Measured properties

Al2O3 (chi, hexagonal, hexagonal cell assignment) | lab-measured | unit cell a = 5.57 Å
Pb2Sb2S5 (orthorhombic) | lab-measured | unit cell c = 11.35 Å